{"formula": "(Mg0.91Fe0.085)2SiO4 (olivine, Hill average of single-crystal constants, 298 K)", "source": "lab-measured", "shear modulus [GPa]": 80.87}
{"formula": "Ag (polycrystal, wire)", "source": "lab-measured", "shear modulus [GPa]": 26.5}